{"formula": "Nd2Zr3(MoO4)9 (average, second Mo-O polyhedron, for Mo-O)", "source": "measured", "bond length [Å]": 1.768}
{"formula": "ZnSb (Pbca, for Sb-Sb)", "source": "measured", "bond length [Å]": 2.8}
{"formula": "Cu(H2O)4TiF6 (P21/c, two of three inequivalent Ti-F distances, for Ti-F)", "source": "measured", "bond length [Å]": 1.86}
{"formula": "Sr2P2O7 (Pnma, α, to bridging oxygen of diphosphate, for P-O, 298 K)", "source": "measured", "bond length [Å]": 1.59}
{"formula": "NaAlSi3O8 (high albite, mean over T1O tetrahedron, disordered Si/Al, Amelia, for (Si,Al)-O)", "source": "measured", "bond length [Å]": 1.648}
{"formula": "GdCl3(H2O)6 (P2/c, monoclinic, O(2) site, for Gd-O)", "source": "measured", "bond length [Å]": 2.39}
{"formula": "CaMoO4 (I41/a, scheelite, mean distance in tetrahedron, for Mo-O)", "source": "measured", "bond length [Å]": 1.757}
{"formula": "FeOCl (Pmmn, FeOCl type, shorter of two Fe-O distances, for Fe-O)", "source": "measured", "bond length [Å]": 1.96}